Reported measurements

According to lab measurements, SiC (P3m1, 19H) has a unit cell of a = 3.08 Å, c = 47.85 Å.

According to lab measurements, Bi2Pb0.3Sr2Ca2Cu2.8Co0.2O10.0965 (ceramic, Bi-2223, orthorhombic, nominal composition, sample 42% Bi-2223 with Bi-2212, sintered at 820 C) has a unit cell of a = 5.406 Å, b = 5.322 Å, c = 36.671 Å.

According to lab measurements, Na2UO4 (beta, orthorhombic) has a unit cell of a = 5.97 Å, b = 5.795 Å, c = 11.68 Å.

In the laboratory, Pr0.69B6 (metal-deficient limit of homogeneity range) shows a unit cell of a = 4.136 Å.

In the laboratory, Mo2O5.6F0.4 (orthorhombic, Mo2O5(OH) type, 298 K) shows a unit cell of a = 3.878 Å, b = 13.96 Å, c = 3.732 Å.

According to lab measurements, CeNi4B (P6/mmm, 298 K) has a unit cell of c = 6.992 Å.

In the laboratory, Ag2HgSnSe4 (orthorhombic) shows a unit cell of b = 7.314 Å.

In the laboratory, Fe(SO4)(OH) (orthorhombic) shows a unit cell of a = 7.33 Å, b = 6.42 Å, c = 7.14 Å.